Laboratory data

As measured, SiO2 (α-quartz, along [110]) is found to have a longitudinal speed of sound of 5.84 km/s.

MnTe (hexagonal, in 40 kOe magnetic field, 82 K) was studied experimentally, and its longitudinal speed of sound equals 3.42 km/s.

KNa3Al4Si4O16 (nepheline, hexagonal, Hill average from measured single-crystal stiffnesses, 298 K) was studied experimentally, and its longitudinal speed of sound equals 6.033 km/s.

PbS (galena, along [110], 298 K) was studied experimentally, and its longitudinal speed of sound equals 3.71 km/s.

Na0.62WO3 (cubic, Hill average of single-crystal elastic constants, 508 K) was studied experimentally, and its longitudinal speed of sound equals 7.266 km/s.

As measured, RbMnF3 (Pm-3m, cubic perovskite, Hill average of single-crystal elastic constants, 295 K) is found to have a longitudinal speed of sound of 5.109 km/s.

TeO2 (along [110]) was studied experimentally, and its longitudinal speed of sound equals 4.21 km/s.

CaCO3 (R-3c, calcite, Hill average of single-crystal stiffnesses, 298 K) was studied experimentally, and its longitudinal speed of sound equals 6.571 km/s.

KF (Fm-3m, rock salt, Hill average of single-crystal constants, 298 K) was studied experimentally, and its longitudinal speed of sound equals 4.651 km/s.

MgO (Fm-3m, polycrystal, rock salt) was studied experimentally, and its longitudinal speed of sound equals 9.71 km/s.

As measured, PbMoO4 (along [001]) is found to have a longitudinal speed of sound of 3.75 km/s.

HgTe (298 K) was studied experimentally, and its longitudinal speed of sound equals 2.76 km/s.

As measured, H2O (ice, 257 K) is found to have a longitudinal speed of sound of 3.81 km/s.

Al2O3 (polycrystal, Lucalox) was studied experimentally, and its longitudinal speed of sound equals 10.845 km/s.

Al2O3 (ceramic, dense) was studied experimentally, and its longitudinal speed of sound equals 9.78 km/s.

Rh was studied experimentally, and its longitudinal speed of sound equals 6 km/s.

YFeO3 was studied experimentally, and its longitudinal speed of sound equals 6.9 km/s.

C (Fd-3m, diamond, along [100]) was studied experimentally, and its longitudinal speed of sound equals 17.6 km/s.

As measured, KZnF3 (Pm-3m, cubic perovskite, isotropic Hill average of measured single-crystal elastic constants, 295 K) is found to have a longitudinal speed of sound of 5.733 km/s.

As measured, GaSb (F-43m, zincblende, along [100]) is found to have a longitudinal speed of sound of 3.97 km/s.

As measured, MgO (zero-pressure intercept of linear fit to low-pressure data, along [110]) is found to have a longitudinal speed of sound of 9.921 km/s.

W was studied experimentally, and its longitudinal speed of sound equals 5.17 km/s.

As measured, Mg3Al2(SiO4)3 (Ia-3d, pyrope garnet) is found to have a longitudinal speed of sound of 9.12 km/s.

SiC (P63mc, 4H, along [100]) was studied experimentally, and its longitudinal speed of sound equals 12.5 km/s.